Values from experiment

Researchers measured GaAs (acceptor, substitutional, for Mn) and found that its defect level above the valence band is 0.112 eV.
When Si (diamond, acceptor, substitutional, for In) is measured, the defect level above the valence band is 0.16 eV.
Researchers measured Si (acceptor, substitutional, for Au) and found that its defect level above the valence band is 0.62 eV.
Researchers measured GaP (acceptor, neutral to singly ionized, substitutional metal site, for Cu) and found that its defect level above the valence band is 0.5 eV.
Researchers measured Si (acceptor, substitutional, for Ga) and found that its defect level above the valence band is 0.07273 eV.
Researchers measured Si (donor, (0/+) transition, bistable defect, for C interstitial-C substitutional pair) and found that its defect level above the valence band is 0.09 eV.
Researchers measured Ge (acceptor, substitutional, dilute limit, for B) and found that its defect level above the valence band is 0.0104 eV.
Researchers measured GaAs (Cu-related acceptor, site assignment uncertain, for Cu) and found that its defect level above the valence band is 0.45 eV.